composition	band gap (lab-measured) [eV]
Si (used for intrinsic carrier density curves)	1.17
AgGaS2 (I-42d, chalcopyrite)	2.64
InAs (300 K)	0.35
Cu2O (series limit of exciton peaks n = 2 to 5, optical absorption, 77 K)	2.16
InP (F-43m, zincblende, 0 K)	1.41
HfO2 (approximate value)	5.8
TiO2 (anatase, indirect)	3.2
SiC (P63mc, 6H, approximate)	3.0